## GdBa2Cu3O7 (nominal O7)
Experimental results
unit cell: b = 3.9 Å

## CaMg(SiO3)2 (diopside)
Experimental results
unit cell: a = 9.71 Å, b = 8.89 Å, c = 5.24 Å

## K2NpF6 (P-62m, β1)
Experimental results
unit cell: a = 6.56 Å, c = 3.73 Å

## Tl0.5Pb0.5Sr2CuO5 (P4/mmm)
Experimental results
unit cell: a = 3.74 Å, c = 9.01 Å

## Nb3Si (hexagonal)
Experimental results
unit cell: a = 3.59 Å

## LaNi5 (after hydrogenation-dehydrogenation cycling)
Experimental results
unit cell: a = 5.01 Å

## Si5.288Al0.712O0.712N7.288 (ceramic, β-SiAlON, phase in hot-pressed SiAlON/BAS ceramic, z from source)
Experimental results
unit cell: a = 7.63 Å, c = 2.92 Å

## Na3SbS4 (cubic)
Experimental results
unit cell: a = 7.19 Å